{"formula": "Cu2ZnSnS4 (5e+19 carriers per cm³)", "source": "measured", "hole mobility [cm²/(V s)]": 0.1}
{"formula": "GaN (P63mc, film, 1.8e+18 carriers per cm³, wurtzite, p-type, m-plane film on m-plane SiC, approximate value, along [11-20], Hall)", "source": "measured", "hole mobility [cm²/(V s)]": 11.5}
{"formula": "CuInTe2", "source": "measured", "hole mobility [cm²/(V s)]": 100}
{"formula": "AlAs (F-43m, zinc-blende)", "source": "measured", "hole mobility [cm²/(V s)]": 290}
{"formula": "Ga0.27In0.73P0.40As0.60 (F-43m, zincblende, acceptor concentration 1e17 cm-3, 300 K)", "source": "measured", "hole mobility [cm²/(V s)]": 80}
{"formula": "Ru0.5Pd0.5Sb3 (1.2e+20 carriers per cm³, skutterudite, 298 K)", "source": "measured", "hole mobility [cm²/(V s)]": 35}
{"formula": "InSb (F-43m, zincblende, 300 K)", "source": "measured", "hole mobility [cm²/(V s)]": 1250}
{"formula": "ZnS (F-43m, zincblende)", "source": "measured", "hole mobility [cm²/(V s)]": 4}
{"formula": "GaAs0.98Sb0.02 (film, 1.3e+16 carriers per cm³, vapour-grown epitaxial single crystal, 300 K)", "source": "measured", "hole mobility [cm²/(V s)]": 190}
{"formula": "Te (heavy-mass holes, 300 K)", "source": "measured", "hole mobility [cm²/(V s)]": 700}
{"formula": "Si (1e+17 carriers per cm³, doping 1e17 cm-3, read from mobility-doping curves)", "source": "measured", "hole mobility [cm²/(V s)]": 270}
{"formula": "Si (impurity concentration 1e18 cm-3, 300 K)", "source": "measured", "hole mobility [cm²/(V s)]": 200}
{"formula": "GaN (P63mc, film, 3e+17 carriers per cm³, wurtzite, p-type, Mg-doped, annealed at 700 C in N2, 298 K)", "source": "measured", "hole mobility [cm²/(V s)]": 10}
{"formula": "Si (8e+14 carriers per cm³, p-type wafer substrate, approximate value, 298 K)", "source": "measured", "hole mobility [cm²/(V s)]": 350}
{"formula": "C (diamond, 298 K)", "source": "measured", "hole mobility [cm²/(V s)]": 1300}
{"formula": "Se (trigonal)", "source": "measured", "hole mobility [cm²/(V s)]": 40}
{"formula": "C (diamond, Hall, 300 K)", "source": "measured", "hole mobility [cm²/(V s)]": 1550}
{"formula": "GaN (film, 3.5e+18 carriers per cm³, p-type, Mg-doped, MBE-grown, Hall)", "source": "measured", "hole mobility [cm²/(V s)]": 2.1}
{"formula": "BiCuSeO (polycrystal, 1e+18 carriers per cm³, undoped, p-type, 298 K)", "source": "measured", "hole mobility [cm²/(V s)]": 22}
{"formula": "LaCuOTe (P4/nmm, 1.3e+17 carriers per cm³, bulk sample, 298 K)", "source": "measured", "hole mobility [cm²/(V s)]": 80.6}
{"formula": "InP (Hall, 300 K)", "source": "measured", "hole mobility [cm²/(V s)]": 190}
{"formula": "Ge (doped, doping level misprinted in source, 298 K)", "source": "measured", "hole mobility [cm²/(V s)]": 1800}
{"formula": "AlSb (F-43m, 1e+19 carriers per cm³, zincblende, approximate, doping about 1e19 cm-3, 300 K)", "source": "measured", "hole mobility [cm²/(V s)]": 175}
{"formula": "InAs (zincblende, drift, 300 K)", "source": "measured", "hole mobility [cm²/(V s)]": 450}
{"formula": "SiC (P63mc, 6H, 298 K)", "source": "measured", "hole mobility [cm²/(V s)]": 60}
{"formula": "SnS0.7Se0.3 (1e+18 carriers per cm³, p-type, 300 K)", "source": "measured", "hole mobility [cm²/(V s)]": 65}
{"formula": "Ge (1.5e+18 carriers per cm³, p-type, heavily doped, nearly temperature independent 10-300 K, Hall, 300 K)", "source": "measured", "hole mobility [cm²/(V s)]": 500}
{"formula": "Ga0.47In0.53As (weak doping limit, 300 K)", "source": "measured", "hole mobility [cm²/(V s)]": 200}
{"formula": "PbS (cubic, 298 K)", "source": "measured", "hole mobility [cm²/(V s)]": 700}
{"formula": "Si (Fd-3m, diamond, intrinsic, 298 K)", "source": "measured", "hole mobility [cm²/(V s)]": 450}
{"formula": "PbSe (2.7e+19 carriers per cm³, p-type, doped with 0.17 at% Na and 0.61 at% Cl, Hall, 300 K)", "source": "measured", "hole mobility [cm²/(V s)]": 276}
{"formula": "CdTe (film, epitaxial layer, highest reported, low temperature)", "source": "measured", "hole mobility [cm²/(V s)]": 80}